According to lab measurements, YCl3(H2O)6 (monoclinic) has a monoclinic angle β of 93.709 °.
In the laboratory, IrSb2 (E1_b, monoclinic) shows a monoclinic angle β of 90.8 °.